{"formula": "La0.6667Ca0.3333MnO3", "source": "measured", "Curie temperature [K]": 267}